As measured, Y2O2Bi (I4/mmm, polycrystal, nominal x = 1.6 sample, low-temperature fit, calorimetric) is found to have a Debye temperature of 256 K. Cu (derived from measured sound speeds, elastic) was studied experimentally, and its Debye temperature equals 330 K. Hg (solid) was studied experimentally, and its Debye temperature equals 69 K. As measured, Co (for T near half the Debye temperature, calorimetric) is found to have a Debye temperature of 440 K. As measured, HgTe (F-43m, zincblende, T → 0 limit, from elastic constants, elastic) is found to have a Debye temperature of 143 K. As measured, TiC (per gram-atom of alloy, elastic) is found to have a Debye temperature of 940 K. Sn was studied experimentally, and its Debye temperature equals 200 K. Ba (from liquid-helium-range heat capacity, calorimetric) was studied experimentally, and its Debye temperature equals 110 K.